Experiments find that Mn4B has a thermal conductivity of 5.02 W/(m K).
Experiment gives KCr(SO4)2(H2O)12 (typical, depends on purity and specimen size, 0.2 K) a thermal conductivity of 0.05 W/(m K).
Experiment gives Al2O3 (R-3c, ruby, ruby, 0.05 wt% Cr, 673 K) a thermal conductivity of 13 W/(m K).
Experiment gives YB6 (293 K) a thermal conductivity of 29.3 W/(m K).
Experiments find that Sb2Te3 (film, cross-plane, 250 nm film grown by MBE co-evaporation at 423 K, 300 K) has a thermal conductivity of 0.42 W/(m K).
Experiment gives Bi2Te3 (film, across film plane, 200 nm thick, 150 nm grains, 298 K) a thermal conductivity of 0.6 W/(m K).
Experiments find that ZrSiO4 (I41/amd, zircon, natural mineral, along a, 311 K) has a thermal conductivity of 4.24 W/(m K).
Experiments find that La (purest specimen, impurity-limited, 4.2 K) has a thermal conductivity of 9 W/(m K).
Experiments find that SiC (single crystal or low-porosity sintered, 673 K) has a thermal conductivity of 156 W/(m K).
Experiments find that Ge (diamond cubic, 293 K) has a thermal conductivity of 59 W/(m K).
Experiments find that Tl (superconducting state; typical value, depends on purity and specimen size, 1 K) has a thermal conductivity of 1200 W/(m K).
Experiments find that Si3N4 (ceramic, post-sintered reaction-bonded 1900 °C 2 h, La2O3 + MgO additives, 298 K) has a thermal conductivity of 80 W/(m K).
Experiments find that Tc (polycrystal, 300 K) has a thermal conductivity of 55 W/(m K).
Experiments find that Ta2Be17 (polycrystal, 1366 K) has a thermal conductivity of 31.5 W/(m K).
Experiment gives SiO2 (amorphous, fused quartz) a thermal conductivity of 1.37 W/(m K).
Experiment gives MgAl2O4 (Fd-3m, spinel, approximate, 373 K) a thermal conductivity of 14.8 W/(m K).
Experiment gives TiO2 (along c, 250 K) a thermal conductivity of 11.8 W/(m K).
Experiments find that FeTiO3 (ilmenite, average of literature measurements, mostly 20-35 C, 298 K) has a thermal conductivity of 1.9 W/(m K).
Experiments find that Sm0.1Co4Sb12 (1.3e+20 carriers per cm³, filled skutterudite, nominal filling, 2.6% void occupancy found) has a thermal conductivity of 4.84 W/(m K).
Experiments find that AlN (hexagonal, 500 K) has a thermal conductivity of 150 W/(m K).
Experiment gives BeO (ceramic, 99.5% BeO, density 2.85 g/cm3, 298 K) a thermal conductivity of 250 W/(m K).
Experiment gives SiO2 (α, in the basal plane, 300 K) a thermal conductivity of 6.8 W/(m K).
Experiments find that ThO2 (Fm-3m, fluorite, 1273 K) has a thermal conductivity of 3.05 W/(m K).
Experiment gives In (293 K) a thermal conductivity of 82.2 W/(m K).
Experiments find that C (Fd-3m, diamond, synthetic diamond, 298 K) has a thermal conductivity of 2100 W/(m K).
Experiments find that NaI (Fm-3m, NaCl structure, 298 K) has a thermal conductivity of 1.33 W/(m K).
Experiment gives ZrO2 (ceramic, stabilised) a thermal conductivity of 2 W/(m K).
Experiment gives Pb0.98Ga0.02Te (polycrystal, lattice part (including bipolar), electronic part subtracted, 298 K) a thermal conductivity of 1.45 W/(m K).
Experiment gives Zn (polycrystal, 473 K) a thermal conductivity of 105 W/(m K).
Experiment gives Ni (commercial purity, wrought, 273 to 373 K) a thermal conductivity of 60.6 W/(m K).
Experiment gives U0.8Pu0.2N (1000 K) a thermal conductivity of 15.8 W/(m K).
Experiment gives Al6Si2O13 (ceramic, mullite, 373 K) a thermal conductivity of 6.2 W/(m K).